Experimental results

[measured] Pt0.892Rh0.108 (annealed): Vickers hardness = 65 kgf/mm²
[measured] Fe0.9799Rh0.0201 (411 K): Vickers hardness = 98 kgf/mm²
[measured] MoSi2 (microhardness): Vickers hardness = 1500 kgf/mm²
[measured] Al2O3 (ceramic, α, bulk sintered reference): Vickers hardness = 1900 kgf/mm²
[measured] BN: Vickers hardness = 5000 kgf/mm²
[measured] Cu3Sn (ε, refined primary grains in Cu-70%Sn alloy, 440 W ultrasound solidification, sample top): Vickers hardness = 466 kgf/mm²
[measured] SiO2 (amorphous, vitreous silica, fused quartz, load 400-1000 g): Vickers hardness = 635 kgf/mm²
[measured] Si: Vickers hardness = 1000 kgf/mm²
[measured] Tb (P63/mmc, hcp): Vickers hardness = 46 kgf/mm²
[measured] Mg70Ca10Al20 (amorphous, melt-spun metallic glass): Vickers hardness = 199 kgf/mm²
[measured] Ti (annealed, approximate guide value): Vickers hardness = 160 kgf/mm²
[measured] Fe5Co70Si15B10 (amorphous): Vickers hardness = 900 kgf/mm²
[measured] Al2O3 (ceramic, purity above 99.5%): Vickers hardness = 1900 kgf/mm²
[measured] Ir (Fm-3m, fcc, annealed): Vickers hardness = 220 kgf/mm²
[measured] Ti0.5Nb0.5 (polycrystal, annealed 800 °C and water quenched): Vickers hardness = 147 kgf/mm²
[measured] Ti0.876Mo0.062Nb0.062 (polycrystal, β (cubic), as-cast, 11.1 wt% Mo, 10.8 wt% Nb, possible trace omega phase): Vickers hardness = 312 kgf/mm²